In the laboratory, Cu (Fm-3m, A1, 187.85 K) shows a unit cell of a = 3.609 Å. According to lab measurements, CuInSe2 (I-42d, chalcopyrite) has a unit cell of a = 5.784 Å. In the laboratory, K3MnF6 (tetragonal cell) shows a unit cell of a = 8.75 Å, c = 8.3 Å. According to lab measurements, Dy2Co7B3 (P6/mmm, 298 K) has a unit cell of c = 12.84 Å.